Reported measurements

By experiment, one obtains for Ca5Ta2Ti0.7Zr0.3O12 (ceramic, at microwave frequency (about 4 GHz)) a static permittivity of 36.
By experiment, one obtains for Pb0.9La0.1(Zr0.65Ti0.35)0.975O3 (ceramic) a static permittivity of 5100.
By experiment, one obtains for KNbO3 (orthorhombic, clamped, along x, 298 K) a static permittivity of 37.
Measurements on CdS (low frequency) yield a static permittivity of 9.4.
Measurements on Al2O3 (ceramic, at MHz frequency) yield a static permittivity of 9.5.
Measurements on Mg4Ta2O9 (ceramic, microwave frequency) yield a static permittivity of 10.
By experiment, one obtains for Pr0.9Gd0.1TiNbO6 (ceramic, microwave frequency) a static permittivity of 51.
Measurements on CdTe (F-43m, zincblende, 300 K) yield a static permittivity of 10.2.
By experiment, one obtains for Ba0.4Na0.2NbO3 (mm2, clamped, along a) a static permittivity of 222.
By experiment, one obtains for K0.38Na0.52Li0.04Nb0.86Ta0.10Sb0.04O2.97 (ceramic, at 1 MHz) a static permittivity of 1060.
By experiment, one obtains for Al2O3 (ceramic, at 1 MHz, 96% purity) a static permittivity of 9.4.
Measurements on NiTa2O6 (ceramic, at microwave frequency) yield a static permittivity of 25.
By experiment, one obtains for (PbMg0.3333Nb0.6667O3)0.71(PbTiO3)0.29 (eps33, constant stress, along poling axis) a static permittivity of 5500.
By experiment, one obtains for BaSO4 (barite, at about 100 MHz, along c) a static permittivity of 7.55.
By experiment, one obtains for CaCO3 (calcite, at 75 cm wavelength, along c) a static permittivity of 8.
Measurements on SiO2 (amorphous, fused quartz, at 100 MHz) yield a static permittivity of 3.78.